Experimental results

- Sm: density (experimental) 7.5 g/cm³
- Fe (pure iron, 298 K): density (experimental) 7.9 g/cm³
- GdC2 (I4/mmm, CaC2 type): density (experimental) 6.9 g/cm³
- Ca6BN5 (orthorhombic): density (experimental) 2.7 g/cm³
- Zn(UO2)2(AsO4)2(H2O)10 (P42/n, meta-lodevite, from X-ray cell): density (experimental) 4 g/cm³
- Ag2S (P21/c, acanthite (Ag2S III, monoclinic), 298 K): density (experimental) 7.2 g/cm³
- Al0.48In0.52As (F-43m, zincblende): density (experimental) 4.8 g/cm³
- Pb4FeSb6S14 (P21/c, jamesonite, calculated from X-ray cell): density (experimental) 5.8 g/cm³
- Na2SeO3 (P21/c, monoclinic): density (experimental) 3.4 g/cm³
- GeO2 (P42/mnm, rutile, 293 K): density (experimental) 6.3 g/cm³
- YMnO3 (hexagonal): density (experimental) 5.1 g/cm³
- BaHAsO4(H2O) (293 K): density (experimental) 3.9 g/cm³
- CuInGeS4 (tetragonal, directly measured): density (experimental) 4 g/cm³
- ICl (273 K): density (experimental) 3.9 g/cm³
- ZnGeAs2 (298 K): density (experimental) 5.3 g/cm³
- Co(BrO3)2(H2O)6 (298 K): density (experimental) 2.5 g/cm³
- Pu (δ, face-centred cubic, 593 K): density (experimental) 16 g/cm³
- NdN (Fm-3m, NaCl type): density (experimental) 7.7 g/cm³
- CrI2 (C2/m, monoclinic): density (experimental) 5.2 g/cm³
- Cu2CdSnSe4 (tetragonal): density (experimental) 5.8 g/cm³
- TlPd3O4 (Fm-3m, cubic): density (experimental) 8.7 g/cm³
- Cr (average of reported range): density (experimental) 7.2 g/cm³
- IrSbTe (pyrite type, ordered, 298 K): density (experimental) 11 g/cm³
- Ti (listed as specific gravity): density (experimental) 4.5 g/cm³
- C (polycrystal, graphite, pyrolytic graphite, highly oriented): density (experimental) 2.2 g/cm³
- Th(SO4)2(H2O)8 (monoclinic): density (experimental) 2.8 g/cm³
- KFe(SO4)2(H2O)4 (P21/c, goldichite): density (experimental) 2.4 g/cm³
- NpBe13: density (experimental) 4.3 g/cm³
- Cr7C3 (P31c, trigonal): density (experimental) 6.8 g/cm³
- TiB2 (theoretical full density): density (experimental) 4.5 g/cm³
- TiC0.79N0.15 (Fm-3m, polycrystal, NaCl type): density (experimental) 4.9 g/cm³
- CuI (marshite, cubic, specific gravity): density (experimental) 5.7 g/cm³